formula	linear thermal expansion coefficient (experimental) [10⁻⁶/K]
PuO2 (298 K)	7.8
Al2O3 (R-3c, sapphire, in plane of (1-102) substrate, 293 to 673 K)	7.7
Fe2O3 (R-3c, hematite, 273 to 1273 K)	12
Pu (β, body-centered monoclinic, 395 to 478 K)	30.3